Q: What core-level binding energy has been measured for CuSbS2 (chalcostibite, 3d5/2, sample without thermal treatment, after surface cleaning, for Sb)?
A: 529.11 eV.

Q: What core-level binding energy has been measured for Nd (3d5/2, for Nd)?
A: 978 eV.

Task: give the experimental result for I (M5 (3d5/2), for I).
Answer: core-level binding energy 620 eV

Q: What core-level binding energy has been measured for TiN (N 1s, C 1s = 284.6 eV, in Ti+BN heated at 1400 °C, for N)?
A: 397.25 eV.

Q: What core-level binding energy has been measured for MoS2 (monolayer, 2p1/2, for S)?
A: 164 eV.

Task: give the experimental result for Pb (5s, for Pb).
Answer: core-level binding energy 147 eV

Task: give the experimental result for NaCl (2p, for Cl).
Answer: core-level binding energy 199.1 eV

Task: give the experimental result for ZrO2 (1s, for O).
Answer: core-level binding energy 529.9 eV

Q: What core-level binding energy has been measured for Cs (4d5/2, for Cs)?
A: 77.5 eV.

Q: What core-level binding energy has been measured for Cr (Cr 2p3/2, for Cr)?
A: 573.1 eV.

Task: give the experimental result for Ta (4f5/2, for Ta).
Answer: core-level binding energy 23.5 eV

Task: give the experimental result for Mn (3p1/2, for Mn).
Answer: core-level binding energy 47.2 eV

Task: give the experimental result for Cu (2p3/2, Al K-alpha source, for Cu).
Answer: core-level binding energy 932.67 eV

Task: give the experimental result for Cu2O (film, 2p3/2, oxide layer on copper, for Cu).
Answer: core-level binding energy 932.5 eV

Q: What core-level binding energy has been measured for La0.5Ca0.5MnO3 (2p3/2, Mn4+ component, for Mn)?
A: 642 eV.

Task: give the experimental result for PdO (1s, referenced to adventitious C 1s at 284.9 eV, for O).
Answer: core-level binding energy 530.1 eV

Task: give the experimental result for CuS (2p3/2, for Cu).
Answer: core-level binding energy 932.6 eV

Q: What core-level binding energy has been measured for Ga2O3 (C2/m, film, β, 2p3/2, for Ga)?
A: 1118.2 eV.

Q: What core-level binding energy has been measured for CuAgSe (2p3/2, for Cu)?
A: 932.3 eV.

Task: give the experimental result for Cu(NH3)4SO4(H2O) (1s, for N).
Answer: core-level binding energy 399.3 eV

Task: give the experimental result for SeO2 (film, 3d, in thermal oxide layer on CuInSe2, for Se).
Answer: core-level binding energy 59.4 eV

Task: give the experimental result for Fe2O3 (2p3/2, C 1s = 285.0 eV reference, for Fe).
Answer: core-level binding energy 710.7 eV

Task: give the experimental result for Sc (2p3/2, for Sc).
Answer: core-level binding energy 398.7 eV

Q: What core-level binding energy has been measured for Na2SnO3 (3d5/2, C 1s read at 285.4 eV, for Sn)?
A: 486.4 eV.

Q: What core-level binding energy has been measured for TiO2 (film, 2p3/2, Cr-doped micro-arc oxidation film, for Ti)?
A: 458.8 eV.

Task: give the experimental result for Pr (O2,3, for Pr).
Answer: core-level binding energy 23 eV

Q: What core-level binding energy has been measured for Li2CO3 (film, 1s, component of mixed surface layer on Li, LiAsF6 electrolyte, for C)?
A: 288.3 eV.

Q: What core-level binding energy has been measured for Zn (3p3/2, for Zn)?
A: 88.6 eV.

Task: give the experimental result for Be (1s, for Be).
Answer: core-level binding energy 111.8 eV

Task: give the experimental result for C (monolayer, graphene, C 1s, on Ni(111), top-fcc domains, higher component of doublet, for C).
Answer: core-level binding energy 285.1 eV

Task: give the experimental result for Yb (5p1/2, for Yb).
Answer: core-level binding energy 30.3 eV

Q: What core-level binding energy has been measured for NiOOH (γ, 2p3/2, for Ni)?
A: 855.7 eV.